Laboratory data

GdCo5 (hexagonal) by measurement -> unit cell a = 4.97 Å, c = 3.97 Å
RbPO3 by measurement -> unit cell a = 12.12 Å, b = 4.23 Å, c = 6.48 Å
K0.268Na0.561Ca0.171Al1.171Si2.829O8 (triclinic feldspar, K-exchanged natural plagioclase) by measurement -> unit cell a = 8.273 Å, b = 12.893 Å, c = 7.159 Å
Al2TiO5 (pseudobrookite, Cmcm setting) by measurement -> unit cell b = 9.436 Å
RbIO3 (Pm-3m, cubic perovskite type (E21)) by measurement -> unit cell a = 4.53 Å
Mn6Ni16Ge7 (Fm-3m, Mg6Cu16Si7 type) by measurement -> unit cell a = 11.41 Å
Zn2InTe3Br (cubic) by measurement -> unit cell a = 6.111 Å
Ca2AlFeO5 (orthorhombic) by measurement -> unit cell a = 5.567 Å, b = 14.521 Å, c = 5.349 Å